Reported measurements

Researchers measured Ga2O3 (film, 40 nm film by atomic layer deposition at 150 C) and found that its static permittivity is 9.2. When LaSrAlO4 (ceramic, at microwave frequency, sintered at 1375 C) is measured, the static permittivity is 15.3. Researchers measured CaS and found that its static permittivity is 9.3. When BaTiO3 (ceramic, tetragonal, poled ceramic, along poling axis, constant stress) is measured, the static permittivity is 1700. When BaTiO3 (ceramic, undoped, poled, free (eps33T), 92.4% dense) is measured, the static permittivity is 3270. When BeO (infrared Lorentz oscillator parameter) is measured, the static permittivity is 7.13. When Ca4.5Mg0.5Nb4TiO17 (ceramic, microwave frequency) is measured, the static permittivity is 43. When Ca(Li0.2333Nb0.4667Sn0.3)O3 (ceramic, microwave frequency, oxygen-deficient O3-δ) is measured, the static permittivity is 23.